Laboratory data

compound, source, magnetic order
MnAu2 (4.2 K), lab-measured, antiferromagnetic
NdMnO3 (A-type), lab-measured, antiferromagnetic
"YBa2Cu3O6 (tetragonal, stated for oxygen deficiency 0.6 to 1.0)", lab-measured, antiferromagnetic
"La2CuO3.97 (K2NiF4-type related, oxygen-deficient, y = 0.03)", lab-measured, antiferromagnetic
DyFe3(BO3)4, lab-measured, antiferromagnetic
NiFe2O4 (bulk), lab-measured, ferrimagnetic
NdRhIn5 (zero-field ground state), lab-measured, antiferromagnetic
CaCrO3 (orthorhombic perovskite), lab-measured, antiferromagnetic